Reported measurements

compound	unit cell (experimental)
Pb3CuO2(OH)2Cl2 (chloroxiphite)	a = 10.46 Å, c = 6.69 Å
Cs4Ge4S10(H2O)4 (monoclinic)	a = 12.55 Å, b = 12.3 Å, c = 16.72 Å
Ca2MgAl2BSi4O15(OH) (magnesioaxinite)	a = 8.93 Å, b = 9.15 Å, c = 7.12 Å
Li5Sn2 (R-3m)	a = 4.74 Å, c = 19.83 Å
FeB (B27)	b = 5.51 Å
Rb1.8P8W24O88 (sub-cell; true cell A2/m has doubled b and c)	a = 13.99 Å, b = 3.77 Å, c = 8.56 Å
Pr(OH)3 (hexagonal)	a = 6.45 Å, c = 3.77 Å
CdTlP3O9 (benitoite type)	a = 6.84 Å, c = 10.15 Å
SrVF5 (SrFeF5 type)	a = 7.01 Å, b = 7.19 Å, c = 14.52 Å
Pb7Sb4S13	a = 23.67 Å, b = 25.55 Å, c = 4 Å
KGaGe3O8 (powder, hexagonal, high-pressure synthesis, tentative powder indexing)	a = 7.97 Å, c = 6.96 Å
YBa2Cu4O8	a = 3.84 Å, b = 3.87 Å, c = 27.24 Å
Ti3AlC2 (312 MAX phase)	a = 3.07 Å, c = 18.58 Å
Co3W10C4 (hexagonal)	a = 7.85 Å, c = 7.85 Å
Ba2NaNb5O15 (tetragonal, high-temperature tetragonal phase)	a = 12.4 Å
NaTl2Co(NO2)6 (J2_1 or related cubic structure)	a = 10.27 Å